Values from experiment

By experiment, one obtains for TiC (298 K) a bulk modulus of 227 GPa.
By experiment, one obtains for Lu (polycrystal, 298 K) a bulk modulus of 48 GPa.
By experiment, one obtains for TiBe12 (adiabatic, 298 K) a bulk modulus of 134 GPa.
By experiment, one obtains for GeO2 (quartz) a bulk modulus of 30 GPa.
Measurements on Er (hexagonal, adiabatic, from single-crystal elastic constants, Voigt average, 173 K) yield a bulk modulus of 46 GPa.
Measurements on LiCl (Fm-3m, NaCl structure, 298 K) yield a bulk modulus of 32 GPa.
By experiment, one obtains for Ca3Al2Si3O12 (Ia-3d, garnet, adiabatic, 298 K) a bulk modulus of 169 GPa.
Measurements on Ti0.7242Nb0.2382Zr0.0197Ta0.0066O0.0112 (Im-3m, β (bcc), composition converted from wt%) yield a bulk modulus of 103 GPa.